Ar is an insulator with a gap of around 14.2 eV.

The gap of Am is 0 eV, as it is metallic.

CuAlGeSe4 has a 2.25 eV gap.

TiNi2Al is a metallic conductor, and has no gap.

Ta2AlC has a gap of 0 eV. It is a metal.

Al2Te3 possesses a gap of about 2.5 eV.

MgAl is metallic, so its gap is 0 eV.

VNi2Al has no gap: it is a metal.

AlP possesses a gap of approximately 2.45 eV.

Ce3Al11 has no gap: it is a metal.